## PbCO3 (Pnma, cerussite, 298 K)
Experimental results
standard entropy: 131 J/(mol K)

## Ba3(AsO4)2 (298.15 K)
Experimental results
standard entropy: 309.6 J/(mol K)

## VF4 (hexagonal)
Experimental results
standard entropy: 123 J/(mol K)

## FeWO4 (298 K)
Experimental results
standard entropy: 131.8 J/(mol K)

## Ca3Al2O6 (298 K)
Experimental results
standard entropy: 205.4 J/(mol K)

## UO3 (monoclinic, 298 K)
Experimental results
standard entropy: 96.11 J/(mol K)

## YbCl3 (C2/m, monoclinic, AlCl3 type, 298 K)
Experimental results
standard entropy: 169.3 J/(mol K)

## CaHPO4 (monetite, 298 K)
Experimental results
standard entropy: 111.4 J/(mol K)

## CoF3 (298 K)
Experimental results
standard entropy: 95 J/(mol K)

## CaMoO3
Experimental results
standard entropy: 103.3 J/(mol K)

## S (rhombic, 298 K)
Experimental results
standard entropy: 31.9 J/(mol K)

## PbO (P4/nmm, litharge, 298.15 K)
Experimental results
standard entropy: 66.5 J/(mol K)

## CoF3 (hexagonal, 298 K)
Experimental results
standard entropy: 94.6 J/(mol K)

## Ta2Si (298 K)
Experimental results
standard entropy: 105.5 J/(mol K)

## Sr (alpha, 298.15 K)
Experimental results
standard entropy: 55.694 J/(mol K)

## AlTi (δ, 298 K)
Experimental results
standard entropy: 52.3 J/(mol K)

## Cu3As (298 K)
Experimental results
standard entropy: 137.2 J/(mol K)

## Mg2SiO4 (forsterite, 298.15 K)
Experimental results
standard entropy: 94.1 J/(mol K)

## U3Si5 (hexagonal)
Experimental results
standard entropy: 231 J/(mol K)

## Sb2O4 (298 K)
Experimental results
standard entropy: 126.98 J/(mol K)

## CaO (lime, 298 K)
Experimental results
standard entropy: 37.75 J/(mol K)

## AlCl3 (298.15 K)
Experimental results
standard entropy: 109.3 J/(mol K)

## MoTe2
Experimental results
standard entropy: 115.27 J/(mol K)

## Mg2Si (298.15 K)
Experimental results
standard entropy: 75.799 J/(mol K)